| composition | bond length [Å], experimental |
|---|---|
| CdS (F-43m, zincblende, for Cd-S) | 2.53 |
| Tl2Cu(SO4)2(H2O)6 (P21/c, Tutton salt, shortest bond of Jahn-Teller distorted octahedron, for Cu-O) | 1.957 |
| Al2O3 (R-3c, corundum, shorter of two distances in AlO6 octahedron, for Al-O) | 1.86 |
| K2FeF5 (average, terminal F, for Fe-F) | 1.882 |
| As (within layer, for As-As) | 2.51 |
| SiO2 (P42/mnm, stishovite, mean over the octahedron, for Si-O) | 1.775 |
| PtSn (P63/mmc, NiAs type, for Pt-Pt) | 2.7 |
| GeO2 (rutile type, other two of the six M-X bonds, for Ge-O) | 1.906 |
| Sb4O4(OH)2(NO3)2 (shortest Sb(III)-O distance, for Sb-O) | 1.942 |
| Ba10(ReO5)6(OH)2 (axial bond of square pyramid, for Re-O) | 1.69 |
| PdPS (Pbcn, PdPS type, for P-S) | 2.111 |
| Th2N2Se (P-3m1, Ce2O2S type, for Th-Se) | 3.13 |
| RhSb3 (Im-3, skutterudite, shorter edge of anion ring, for Sb-Sb, 298 K) | 2.8 |
| NpO2 (for Np-O) | 2.355 |
| Ca2Al4Si12O32(H2O)8 (mean Si-O distance in the silicate tetrahedra, for Si-O) | 1.609 |
| La2CuO4 (for Cu-O) | 1.89 |